Experimental results

formula & method & formation enthalpy [kcal/mol] \\
\hline
Na2C2 (298 K) & experiment & 4.77 \\
(NH4)3ZrF7 & experiment & -809.2 \\
BeF2 (α (hexagonal, α-quartz type), 298 K) & experiment & -245.4 \\
Fe2O3 (298 K) & experiment & -195 \\
AlF3 (298 K) & experiment & -356 \\
NbCl2.33 (298 K) & experiment & -113.5 \\
Tl2O3 (298 K) & experiment & -98 \\
ZrSi (Pnma, FeB type, 298 K) & experiment & -37 \\